Laboratory data

Experiment gives Na6Mg(B6O7(OH)6)4(H2O)10 (rivadavite) a monoclinic angle β of 116.43 °. Experiment gives Fe(H2O)2B2P2O8(OH)2(H2O) (monoclinic) a monoclinic angle β of 90.304 °. Experiments find that Cs2Cr3(BP4O14)(P4O13) (monoclinic) has a monoclinic angle β of 92.45 °. Experiment gives P4S5 (β, monoclinic) a monoclinic angle β of 115.65 °. Experiments find that Lu2Si2O7 (powder, type C (monoclinic)) has a monoclinic angle β of 101.86 °. Experiments find that NdRb(PO3)4 (type IV) has a monoclinic angle β of 106.16 °. Experiments find that CaCoSi2O6 (clinopyroxene) has a monoclinic angle β of 105.45 °. Experiments find that Pb5Sb8S17 (plagionite) has a monoclinic angle β of 107.17 °. Experiment gives Sm(OH)2Cl (1s monoclinic) a monoclinic angle β of 112.3 °. Experiment gives Y3Fe27.2Cr1.8H3.8 (powder) a monoclinic angle β of 97.18 °. Experiments find that KB3O5 (monoclinic) has a monoclinic angle β of 94.38 °. Experiments find that K2Ca(SO4)2(H2O) (syngenite) has a monoclinic angle β of 104.1 °. Experiment gives CsLa(SO4)2 (monoclinic, P21/n setting) a monoclinic angle β of 91.46 °. Experiments find that KAl0.945B0.055Si3O8 (sanidine, bulk synthesis composition) has a monoclinic angle β of 116 °. Experiment gives TlFeP2O7 (NaFeP2O7 (I) type) a monoclinic angle β of 105.82 °. Experiments find that AuGeP has a monoclinic angle β of 127 °. Experiment gives Na2ZnGe2S6 (monoclinic) a monoclinic angle β of 100.63 °. Experiments find that In5Sn8Sb13Se35 (monoclinic) has a monoclinic angle β of 105.54 °. Experiment gives SiO2 (silica-ZSM-12 (MTW), porosil framework, may contain organic template) a monoclinic angle β of 107.7 °. Experiment gives CaSO4(H2O)0.5 (H4_7, monoclinic) a monoclinic angle β of 90.6 °. Experiment gives Se2Cl2 (monoclinic, 196 K) a monoclinic angle β of 97.06 °. Experiment gives Ca(UO2)(CO3)2(H2O)5 (meyrowitzite) a monoclinic angle β of 107.68 °. Experiment gives Pb7.00Fe2.33Sb12.44S28 (jamesonite, monoclinic solid solution) a monoclinic angle β of 92.73 °. Experiments find that Pr2SiS5 (monoclinic) has a monoclinic angle β of 101.62 °. Experiments find that Ca2Cu5Sb(AsO4)4(OH)6Cl(H2O)6 (richelsdorfite) has a monoclinic angle β of 101.05 °. Experiments find that Te(OH)6(Cs2H2P2O7) has a monoclinic angle β of 106.54 °. Experiments find that Na4Zr(S2O7)4 has a monoclinic angle β of 113.64 °. Experiment gives (NH4)2Cr2O7 a monoclinic angle β of 93.7 °. Experiments find that Ca0.89Sr0.11C2O4(H2O) (powder, whewellite) has a monoclinic angle β of 109.55 °. Experiments find that CdCrF5 (CaFeF5 type) has a monoclinic angle β of 110.4 °. Experiments find that InCl3 (AlCl3 type) has a monoclinic angle β of 109.8 °. Experiments find that Al(OH)3 (gibbsite, 298 K) has a monoclinic angle β of 94.57 °.